Reported measurements

Th by measurement -> cohesive energy 142.9 kcal/mol
KH (298 K) by measurement -> cohesive energy 81.7 kcal/mol
Al (enthalpy of sublimation at 298 K, 298 K) by measurement -> cohesive energy 78 kcal/mol
Ni (Fm-3m, fcc, heat of sublimation) by measurement -> cohesive energy 102.8 kcal/mol
Ce3S4 by measurement -> cohesive energy 987.7 kcal/mol
Tl (heat of vaporization to atoms) by measurement -> cohesive energy 43.3 kcal/mol
Cd (P63/mmc, hcp, latent heat of sublimation) by measurement -> cohesive energy 26.5 kcal/mol
Sc (heat of vaporization at 0 K) by measurement -> cohesive energy 89.9 kcal/mol
Mn (α (bcc), enthalpy of atomization, 298 K) by measurement -> cohesive energy 61.7 kcal/mol
Kr (solid, heat of sublimation at 0 K, 0 K) by measurement -> cohesive energy 2.59 kcal/mol
U (heat of sublimation at 25 C, 298 K) by measurement -> cohesive energy 128 kcal/mol
Na (heat of sublimation at 25 C, 298 K) by measurement -> cohesive energy 26 kcal/mol
Pu (heat of sublimation at 298 K, from vapour pressures, 298 K) by measurement -> cohesive energy 84.1 kcal/mol
Zr (standard enthalpy of sublimation at 298 K, 298.15 K) by measurement -> cohesive energy 145.4 kcal/mol
Zn (298 K) by measurement -> cohesive energy 31.2 kcal/mol
Pu (enthalpy of vaporization at 298 K, 298 K) by measurement -> cohesive energy 82 kcal/mol
V (heat of atomization at 298 K, 298 K) by measurement -> cohesive energy 123 kcal/mol
Sn (cubic) by measurement -> cohesive energy 72 kcal/mol
Ir (enthalpy of sublimation) by measurement -> cohesive energy 158.6 kcal/mol
Pr (hexagonal, heat of sublimation) by measurement -> cohesive energy 85.5 kcal/mol
TaC by measurement -> cohesive energy 391 kcal/mol
Ho (enthalpy of atomization at 300 K, 300 K) by measurement -> cohesive energy 70 kcal/mol
Cs (enthalpy of sublimation to atoms) by measurement -> cohesive energy 18.8 kcal/mol
MgBr2 by measurement -> cohesive energy 222.9 kcal/mol
Tl (sublimation enthalpy to monatomic gas at 298 K, 298 K) by measurement -> cohesive energy 43 kcal/mol
Sr (enthalpy of atomization at 300 K, 300 K) by measurement -> cohesive energy 39 kcal/mol
SbF3 (298 K) by measurement -> cohesive energy 352 kcal/mol
AlSb (F-43m, zincblende) by measurement -> cohesive energy 165 kcal/mol
Mg (enthalpy of atomisation at 298 K, 298 K) by measurement -> cohesive energy 35.9 kcal/mol
Al (enthalpy of atomisation at 298 K, not 0 K, 298.15 K) by measurement -> cohesive energy 77.5 kcal/mol
Cd (enthalpy of atomisation at 298 K, 298 K) by measurement -> cohesive energy 26.72 kcal/mol
B (enthalpy of atomization) by measurement -> cohesive energy 135 kcal/mol